Reported measurements

Task: give the experimental result for BaCl2(H2O) (Pnma, orthorhombic).
Answer: density 3.3 g/cm³

Task: give the experimental result for Ba (298 K).
Answer: density 3.6 g/cm³

Q: What density has been measured for Pt0.6969Ir0.3031 (composition converted from weight percent)?
A: 22 g/cm³.

Q: What density has been measured for Fe0.23Ni0.77 (composition converted from 78 wt% Ni)?
A: 8.6 g/cm³.

Task: give the experimental result for In (293 K).
Answer: density 7.4 g/cm³

Task: give the experimental result for U (beta, calculated from X-ray cell, 993 K).
Answer: density 18 g/cm³

Task: give the experimental result for Np (293 K).
Answer: density 20 g/cm³

Task: give the experimental result for Pb0.851Tl0.149 (77 K).
Answer: density 12 g/cm³

Task: give the experimental result for Au0.333Ag0.667.
Answer: density 13 g/cm³

Q: What density has been measured for InNdTe3 (hexagonal)?
A: 7.1 g/cm³.

Task: give the experimental result for ZrSiO4 (zircon, normal (not metamict) type).
Answer: density 4.7 g/cm³

Task: give the experimental result for ZrN.
Answer: density 7.3 g/cm³